Experimental results

composition	density (measured) [g/cm³]
Ca5(PO4)3Cl (chlorapatite, synthetic)	3.2
Co3(AsO4)2(H2O)8 (monoclinic, 298 K)	3
Na2Mg5(MoO4)6 (P-1)	3.5
Na1.515EuGeS4 (calculated from X-ray cell)	3.6
Ce0.12Zr0.88O2 (ceramic, tetragonal, hot isostatically pressed 12Ce-TZP)	6.3
Ba(Co0.33Nb0.67)O3 (perovskite-type)	6.5
Na2Zn3(SeO3)4(H2O)2 (C2/c, calculated from X-ray cell)	3.6
SnF2 (C2/c, monoclinic)	4.8
Mn2SiO4	4.1
Sb2S2O (kermesite)	4.7
Nb2C (hexagonal)	7.8
Mg3Al2Si3O12 (Ia-3d, garnet)	3.6
Na2Ca(CO3)2 (nyerereite)	2.5
CsH (cubic, 298 K)	3.4
Na (4 K)	1
NiBPO4(OH)2 (trigonal, calculated from X-ray cell)	3.3
Na(NH4)H(PO4)(H2O)4 (stercorite, artificial crystals)	1.6
Ca9Si6O18(OH)6(H2O)8 (jennite)	2.3
Ca5(PO4)3F (fluorapatite, X-ray density, synthetic)	3.2
SiO2 (P3121, α-quartz, 298 K)	2.6
Tm (given as specific gravity)	9.3
Al(NO3)3(H2O)9 (P21/c)	1.7
Al6SnTe10 (trigonal, calculated from X-ray cell)	4.8
RhTe2 (Pa-3, polycrystal, pyrite)	8.8